Measured properties

## Si3N4 (ceramic, hot-isostatic pressed, commercial grade)
Measured results
Poisson's ratio: 0.27

## Si (treated as isotropic solid)
Measured results
Poisson's ratio: 0.218

## Zr (298 K)
Measured results
Poisson's ratio: 0.32

## MgCaSrYbZn0.5Cu0.5 (amorphous)
Measured results
Poisson's ratio: 0.282

## CsCl (Pm-3m, cesium chloride, from stiffness constants, along [100])
Measured results
Poisson's ratio: 0.2

## Zr0.949Y0.051O1.974 (ceramic, tetragonal, 4.7 wt% yttria, 99% dense, sintered with alumina aid)
Measured results
Poisson's ratio: 0.28

## W (isotropic average from single-crystal elastic constants, 673 K)
Measured results
Poisson's ratio: 0.283

## Al2O3 (ceramic, dense, grain size 1-2 um, 298 K)
Measured results
Poisson's ratio: 0.27

## SiO2 (polycrystal, trigonal, polycrystal average from single-crystal data, 293 K)
Measured results
Poisson's ratio: 0.082

## LiF (polycrystal, cubic, polycrystal average from single-crystal data, 293 K)
Measured results
Poisson's ratio: 0.21

## Al2O3 (ceramic, dense sintered)
Measured results
Poisson's ratio: 0.25

## NaCl (Voigt average from experimental elastic constants)
Measured results
Poisson's ratio: 0.24

## Si (substrate)
Measured results
Poisson's ratio: 0.23

## Si3N4 (ceramic, bearing ball material)
Measured results
Poisson's ratio: 0.27

## Al (298 K)
Measured results
Poisson's ratio: 0.355

## Mg (polycrystal, hcp)
Measured results
Poisson's ratio: 0.29